Measured properties

Zr(Cr0.15Fe0.85)2 (powder, C15, doublet component, alongside a magnetic hyperfine distribution; polytypic as-cast sample, for Fe, 298 K) | experimental | quadrupole splitting 0.29 mm/s
Fe16N2 (α'', Fe site, 3rd neighbour of N, for Fe, 293 K) | experimental | quadrupole splitting 0.09 mm/s
NpNi2 (for Np, 4.2 K) | experimental | quadrupole splitting 1 mm/s
Gd2Fe14B (4c site, for Fe, 298 K) | experimental | quadrupole splitting 0.13 mm/s
Ge0.17Te0.83 (amorphous, film, mean value, as-sputtered, for Te) | experimental | quadrupole splitting 8.84 mm/s
KFe(SO4)2 (yavapaiite, for Fe) | experimental | quadrupole splitting 0.305 mm/s
FeAs2 (compound phase formed in As-doped Ge:Fe, for Fe, 298 K) | experimental | quadrupole splitting 1.63 mm/s
Ca0.5La0.5FeO2.701 (powder, perovskite, tetrahedral Fe3+, S=5/2, 44.4 T component, for Fe) | experimental | quadrupole splitting 0.36 mm/s